Laboratory data

Researchers measured Ga2S3 (298 K) and found that its standard entropy is 142 J/(mol K).

Researchers measured Na2B4O7(H2O)10 (borax) and found that its standard entropy is 586 J/(mol K).

When LiF (298.15 K) is measured, the standard entropy is 37 J/(mol K).

When CaUO4 (R-3m, rhombohedral, 298.15 K) is measured, the standard entropy is 121 J/(mol K).

Researchers measured U3O8 (298 K) and found that its standard entropy is 282 J/(mol K).

Researchers measured As2S3 (orpiment, 298.15 K) and found that its standard entropy is 164 J/(mol K).

When TiBr3 (298 K) is measured, the standard entropy is 177 J/(mol K).

When SiO2 (α-quartz) is measured, the standard entropy is 41 J/(mol K).

Researchers measured Mn3O4 (298 K) and found that its standard entropy is 156 J/(mol K).

Researchers measured Ca(NO3)2(H2O)3 (298 K) and found that its standard entropy is 319 J/(mol K).

Researchers measured K2SnCl6 (cubic) and found that its standard entropy is 371 J/(mol K).

When GaSb (298 K) is measured, the standard entropy is 77 J/(mol K).